Task: give the experimental result for ZnAl2(PO4)2(OH)2(H2O)3 (at 589 nm, kleemanite, greatest principal value).
Answer: refractive index 1.614

Task: give the experimental result for CaMg0.97Fe0.03(CO3)2 (R-3, at 589 nm, dolomite, in the basal plane).
Answer: refractive index 1.69